Laboratory data

Fe0.49Rh0.51 | lab-measured | Curie temperature 667 K
Tb3Co11B4 (P6/mmm) | lab-measured | Curie temperature 430 K
ErNi2B2C (11B-enriched, weak ferromagnetic transition within spin-density-wave state, on heating, approximate) | lab-measured | Curie temperature 2.6 K
Li1.2Fe0.4Ti1.4O4 (spinel, annealed, approximate) | lab-measured | Curie temperature 125 K
Co2VAl (Fm-3m, L2_1) | lab-measured | Curie temperature 310 K
La0.67Ba0.33Mn0.99Sb0.01O3 | lab-measured | Curie temperature 326 K
Ni2MnGa (film, epitaxial sputtered film on MgO(100), nominal composition) | lab-measured | Curie temperature 358 K
BaZn2Fe13Al3O27 (ceramic, W-type hexagonal ferrite) | lab-measured | Curie temperature 558 K
CrO2 (P42/mnm, rutile) | lab-measured | Curie temperature 378 K
Pd3Fe | lab-measured | Curie temperature 540 K
Gd3Fe5O12 (ferrimagnetic ordering, printed as Tn) | lab-measured | Curie temperature 564 K
GdFe4P12 (Im-3, filled skutterudite) | lab-measured | Curie temperature 22 K